Measured properties

By experiment, one obtains for Al2SiO5 (andalusite, 673 K) a unit cell of a = 7.84 Å, b = 7.93 Å, c = 5.56 Å.

By experiment, one obtains for Fe2O3 (γ (maghemite), cubic inverse spinel) a unit cell of a = 8.35 Å.

By experiment, one obtains for Cu3As (β-domeykite, hexagonal) a unit cell of a = 7.13 Å, c = 7.3 Å.

Measurements on Sm2S3 (orthorhombic) yield a unit cell of a = 7.38 Å, b = 3.97 Å.

Measurements on NiO (Fm-3m, undoped) yield a unit cell of a = 4.18 Å.

Measurements on Cs3DyF7 (cubic, (NH4)3ZrF7 type) yield a unit cell of a = 9.79 Å.

Measurements on LaSi2 (I41/amd, C_c (ThSi2 type)) yield a unit cell of a = 4.28 Å, c = 13.75 Å.

Measurements on Ti8O15 (triclinic Magneli phase, triclinic, alpha 66.54, beta 57.18, gamma 108.51 deg) yield a unit cell of a = 5.53 Å, b = 7.13 Å, c = 44.06 Å.